Measured properties

- Ca2Cu(UO2)(CO3)4(H2O)6 (P21, at 589 nm, voglite, middle principal value): refractive index (experimental) 1.547
- Sb2S3 (at 800 nm, crystalline state): refractive index (experimental) 3.63
- NiSO4(H2O)6 (at 486.1 nm, along c): refractive index (experimental) 1.493
- LiAlPO4F (at 589 nm, amblygonite, mineral): refractive index (experimental) 1.6
- NaAl11O17 (β-Al2O3 type, least principal value): refractive index (experimental) 1.635
- Be2(OH)BO3 (Pbca, at 589 nm, hambergite, least principal value): refractive index (experimental) 1.5536
- (NH4)3UO2F5 (at 589 nm, tetragonal): refractive index (experimental) 1.495
- Pb2CuCl2(OH)4 (P4mm, at 589 nm, diaboleite, along c): refractive index (experimental) 1.85
- SiO2 (point group 32, along c): refractive index (experimental) 1.555
- ZnSe (polycrystal, at 5000 nm): refractive index (experimental) 2.432
- Na2Mg3Si6O16(H2O)8 (at 589 nm, loughlinite, middle principal value): refractive index (experimental) 1.505
- Hf (at 590 nm, in the basal plane): refractive index (experimental) 3.35
- PbNb4O11 (at 632.8 nm, along b, 298 K): refractive index (experimental) 2.3667
- CdSe (film, at 550 nm): refractive index (experimental) 2.5
- As2S3 (at 671 nm, orpiment, Li line, greatest principal value): refractive index (experimental) 3.02
- Pb4Cu(SO4)(OH)8 (P21/c, at 589 nm, elyite, least principal value): refractive index (experimental) 1.99